Experimental results

[measured] AlSb (F-43m, zincblende, isotropic polycrystal average): Young's modulus = 79.4 GPa
[measured] Mo (wire): Young's modulus = 360 GPa
[measured] Al (unalloyed structural-grade metal, rounded value): Young's modulus = 70 GPa
[measured] Bi2Te3 (bulk): Young's modulus = 32.4 GPa
[measured] Cu (fcc, maximum over crystal directions): Young's modulus = 191.1 GPa
[measured] Mg (polycrystal, commercial purity, wrought): Young's modulus = 45 GPa
[measured] Cu (average value, isotropic, 298 K): Young's modulus = 120 GPa
[measured] SiC (F-43m, ceramic, beta, sintered): Young's modulus = 410 GPa
[measured] In (I4/mmm, A6 (tetragonal)): Young's modulus = 10.69 GPa
[measured] Si (film, LPCVD polysilicon, approximate average of scattered values): Young's modulus = 160 GPa
[measured] Be: Young's modulus = 286 GPa
[measured] Pb (approximate average value): Young's modulus = 16 GPa
[measured] AlN (ceramic, hot-pressed, 298 K): Young's modulus = 345 GPa
[measured] Al (along [111]): Young's modulus = 75.511 GPa
[measured] Nb (873 K): Young's modulus = 113 GPa
[measured] Fe (ferrite): Young's modulus = 206 GPa
[measured] Cu (polycrystal, cold-rolled, textured, along 45 deg to rolling direction): Young's modulus = 109 GPa
[measured] Be (fibre): Young's modulus = 310 GPa
[measured] Al2O3 (ceramic, 298 K): Young's modulus = 392 GPa
[measured] Fe0.748Al0.252: Young's modulus = 163 GPa
[measured] Ti (293 K): Young's modulus = 112.6 GPa
[measured] AlN: Young's modulus = 374 GPa
[measured] Pt (in tension): Young's modulus = 172 GPa
[measured] ZnS (hexagonal): Young's modulus = 76 GPa
[measured] Ti: Young's modulus = 127 GPa
[measured] Si3N4: Young's modulus = 307 GPa
[measured] Ni (Fm-3m, polycrystal, fcc): Young's modulus = 222.5 GPa
[measured] Al2O3 (whisker, along whisker axis): Young's modulus = 410 GPa
[measured] SiC (ceramic, pressureless sintered, density 3.10 g/cm3): Young's modulus = 303 GPa
[measured] Pd (polycrystal, annealed, commercial purity): Young's modulus = 112 GPa
[measured] SiC (listed as reinforcing material): Young's modulus = 500 GPa
[measured] Mn0.524Zn0.389Fe2.12O4 (polycrystal, apparent density 4.93 g/cm3): Young's modulus = 164 GPa